Laboratory data

SiC (ceramic, hot isostatically pressed, porosity below 1%) | experimental | Poisson's ratio 0.17
Al (99.5% purity (1350 aluminum), 293 K) | experimental | Poisson's ratio 0.33
Ti (α) | experimental | Poisson's ratio 0.361
Si (cubic) | experimental | Poisson's ratio 0.28
Pd | experimental | Poisson's ratio 0.375
BaF2 (Hill average of single-crystal elastic constants, 195 K) | experimental | Poisson's ratio 0.31
In (polycrystal, tetragonal, derived from measured elastic moduli) | experimental | Poisson's ratio 0.45
Al2O3 (hexagonal) | experimental | Poisson's ratio 0.27
Ag (Fm-3m, fcc, annealed) | experimental | Poisson's ratio 0.37
KI | experimental | Poisson's ratio 0.3
PbS (Fm-3m, rock salt) | experimental | Poisson's ratio 0.28
MnO (Fm-3m, rock salt, Hill average of single-crystal constants, 303 K) | experimental | Poisson's ratio 0.31
Cu (polycrystal, 99.92% Cu with 0.04% oxygen, hot-rolled) | experimental | Poisson's ratio 0.33
Mg (polycrystal, hexagonal, derived from measured elastic moduli) | experimental | Poisson's ratio 0.28
W (polycrystal, polycrystalline average) | experimental | Poisson's ratio 0.28
CdI2 (P-3m1, CdI2 type, Hill average of single-crystal elastic constants, 298 K) | experimental | Poisson's ratio 0.305
Fe (approximate value) | experimental | Poisson's ratio 0.27
UN | experimental | Poisson's ratio 0.26
FeB | experimental | Poisson's ratio 0.15
CaO | experimental | Poisson's ratio 0.23
H2O (hexagonal ice, Hill average from single-crystal elastic constants, 250 K) | experimental | Poisson's ratio 0.331
Cu0.7Zn0.3 (70-30 brass, average of handbook values) | experimental | Poisson's ratio 0.33
CaMgSi2O6 (diopside, isotropic Voigt-Reuss-Hill average from single-crystal elastic constants) | experimental | Poisson's ratio 0.26
Ti (873 K) | experimental | Poisson's ratio 0.359
CaF2 (polycrystal, cubic, polycrystal average from single-crystal data, 293 K) | experimental | Poisson's ratio 0.29
Re (polycrystal, 293 K) | experimental | Poisson's ratio 0.296
ZrC (polycrystal, cubic, polycrystal average from single-crystal data, 293 K) | experimental | Poisson's ratio 0.196
Au (isotropic) | experimental | Poisson's ratio 0.44
AlN (ceramic) | experimental | Poisson's ratio 0.24
Pb (annealed, 298 K) | experimental | Poisson's ratio 0.45
C (Fd-3m, diamond, isotropic aggregate from single-crystal elastic constants) | experimental | Poisson's ratio 0.07
Be (P63/mmc, α (A3), 298 K) | experimental | Poisson's ratio 0.02